Values from experiment

By experiment, one obtains for Gd2Fe14B (8j2 site, for Fe, 298 K) a quadrupole splitting of 0.58 mm/s.
By experiment, one obtains for Cs2(AuBr2)(AuCl4) (powder, Au(I) site, for Au, 16 K) a quadrupole splitting of 5.04 mm/s.
Measurements on Fe4(OH)8Cl(H2O)1.5 (chloride green rust, Fe3+ site, for Fe, 78 K) yield a quadrupole splitting of 0.41 mm/s.
Measurements on CsNiCl3 (Fe2+ impurity, 4% Fe, for Fe, 4.2 K) yield a quadrupole splitting of 2 mm/s.
By experiment, one obtains for Ca2Al2FeSi3O12(OH) (epidote, Fe3+, for Fe) a quadrupole splitting of 2.15 mm/s.
By experiment, one obtains for XeF2 (solid, for Xe) a quadrupole splitting of 39.7 mm/s.
Measurements on Ni0.9Fe0.1Te2 (P-3m1, powder, CdI2 type, for Fe, 293 K) yield a quadrupole splitting of 0.33 mm/s.
Measurements on HoFe4B4 (R1+eFe4B4 tetragonal (eta phase), approximate formula, slight rare-earth excess, for Fe, 300 K) yield a quadrupole splitting of 0.544 mm/s.